{"formula": "Li2AuSb (ordered Zintl phase)", "source": "measured", "unit cell": "a = 6.441 Å"}
{"formula": "(Cr0.922W0.064Co0.011Ni0.003)2B (I4/mcm, M2B, tetragonal, precipitate in superalloy, typical composition)", "source": "measured", "unit cell": "a = 5.2 Å, c = 4.33 Å"}
{"formula": "Y3Fe62B14 (Im-3m, 298 K)", "source": "measured", "unit cell": "a = 12.31 Å"}
{"formula": "ZrO2 (P42/nmc, tetragonal, high-temperature form)", "source": "measured", "unit cell": "a = 3.64 Å, c = 5.27 Å"}
{"formula": "Bi2MoO6 (γ, koechlinite)", "source": "measured", "unit cell": "a = 5.502 Å"}
{"formula": "Ti(HPO4)2(H2O) (powder, α)", "source": "measured", "unit cell": "a = 8.63 Å, b = 5.006 Å, c = 16.189 Å"}
{"formula": "CaMgSi2O6 (powder, diopside)", "source": "measured", "unit cell": "a = 9.75 Å, b = 8.928 Å, c = 5.245 Å"}
{"formula": "PbWO4 (I41/a, I (scheelite type))", "source": "measured", "unit cell": "a = 5.456 Å, c = 12.02 Å"}
{"formula": "KInSnSe4 (β, monoclinic)", "source": "measured", "unit cell": "a = 7.772 Å, b = 12.457 Å, c = 18.658 Å"}
{"formula": "UMn2Si2 (I4/mmm, ThCr2Si2 type)", "source": "measured", "unit cell": "a = 3.922 Å, c = 10.284 Å"}
{"formula": "Zn2Mn4O8(H2O) (I41/amd, hydrohetaerolite)", "source": "measured", "unit cell": "a = 5.73 Å, c = 9 Å"}
{"formula": "MgO (Fm-3m, room temperature or extrapolated to static limit)", "source": "measured", "unit cell": "a = 4.19 Å"}
{"formula": "Ag3Al (Im-3m, β, A2)", "source": "measured", "unit cell": "a = 3.24 Å"}
{"formula": "Zr (β, bcc, phase stable above 862 C)", "source": "measured", "unit cell": "a = 3.61 Å"}
{"formula": "Ca3Co4O9 (ceramic, misfit-layered)", "source": "measured", "unit cell": "a = 4.832 Å, c = 10.834 Å"}
{"formula": "Ni0.75Zn0.25Al2O4 (Fd-3m, spinel)", "source": "measured", "unit cell": "a = 8.063 Å"}